As measured, Pr (293 K) is found to have a density of 6.761 g/cm³.